## Y3Al5O12 (Ia-3d, (111) face, garnet, Nd-doped laser crystal)
Measured results
shear modulus: 113.8 GPa

## Al2O3 (R-3c, ceramic, α, 99.9% pure, grain size 1-6 um)
Measured results
shear modulus: 159 GPa